Measured properties

LiTaO3 (at 514 nm, in the basal plane, 298 K) by measurement -> refractive index 2.21
SnO2 (film, at 550 nm) by measurement -> refractive index 2
PbS (at 1000 nm) by measurement -> refractive index 4
MgAl22O34 (at 589 nm, beta alumina, along c) by measurement -> refractive index 1.629